Values from experiment

In the laboratory, Na2ZrSi2O7 (at 589 nm, parakeldyshite, least principal value) shows a refractive index of 1.7.
According to lab measurements, SiO2 (amorphous, at 4600 nm, 293 K) has a refractive index of 1.4.